Experiment gives Mn (α, 100 K) a linear thermal expansion coefficient of 6.2 10⁻⁶/K.
Experiment gives KGa11O17 (ceramic, β-alumina type, 298 to 873 K) a linear thermal expansion coefficient of 7.1 10⁻⁶/K.
Experiments find that MgAl2O4 (Fd-3m, spinel, 373 to 1273 K) has a linear thermal expansion coefficient of 9 10⁻⁶/K.
Experiment gives Al2O3 (R-3c, ceramic, corundum, 273 to 1773 K) a linear thermal expansion coefficient of 8.77 10⁻⁶/K.
Experiment gives In (tetragonal, in the basal plane) a linear thermal expansion coefficient of 56 10⁻⁶/K.
Experiments find that LaSr2Mn1.6Ni0.4O7 (ceramic, apparent average in air, oxygen-nonstoichiometric, 300 to 900 K) has a linear thermal expansion coefficient of 12.5 10⁻⁶/K.
Experiment gives TiC (ceramic) a linear thermal expansion coefficient of 8.46 10⁻⁶/K.
Experiments find that GeO2 (amorphous, 298 to 573 K) has a linear thermal expansion coefficient of 7.6 10⁻⁶/K.
Experiments find that Te (along c, 100 K) has a linear thermal expansion coefficient of -4.2 10⁻⁶/K.
Experiments find that NbSi2 has a linear thermal expansion coefficient of 9.72 10⁻⁶/K.
Experiment gives Si3N4 (ceramic, typical value) a linear thermal expansion coefficient of 3.3 10⁻⁶/K.
Experiment gives Th0.96Ce0.04O2 (ceramic, 293 to 1123 K) a linear thermal expansion coefficient of 9.35 10⁻⁶/K.
Experiments find that Mo2B5 (Mo2B5 type) has a linear thermal expansion coefficient of 8.6 10⁻⁶/K.
Experiment gives BeO (P63mc, wurtzite, along a, 1348 K) a linear thermal expansion coefficient of 11 10⁻⁶/K.
Experiments find that Al6Si2O13 (mullite, mean coefficient, along c) has a linear thermal expansion coefficient of 5.7 10⁻⁶/K.
Experiments find that KI (Fm-3m, NaCl structure, 100 K) has a linear thermal expansion coefficient of 32.1 10⁻⁶/K.
Experiment gives Zr0.869Ti0.126Hf0.005 (polycrystal, cast alloy, 293 K) a linear thermal expansion coefficient of 6.05 10⁻⁶/K.
Experiments find that Cu (80 K) has a linear thermal expansion coefficient of 8.25 10⁻⁶/K.
Experiment gives W2C (298 to 1273 K) a linear thermal expansion coefficient of 4 10⁻⁶/K.
Experiments find that B4C (ceramic, hot pressed, porosity <5%, 296 K) has a linear thermal expansion coefficient of 5.5 10⁻⁶/K.
Experiments find that BeO (axis average (2a+c)/3, 301 to 1405 K) has a linear thermal expansion coefficient of 9.57 10⁻⁶/K.
Experiments find that SiO2 (low cristobalite, along c, 301 to 491 K) has a linear thermal expansion coefficient of 52.7 10⁻⁶/K.
Experiments find that NbZr(PO4)3 (along c, 298 to 1273 K) has a linear thermal expansion coefficient of 1.2 10⁻⁶/K.
Experiments find that Al (mean, 99.99% Al, 293 to 773 K) has a linear thermal expansion coefficient of 27.68 10⁻⁶/K.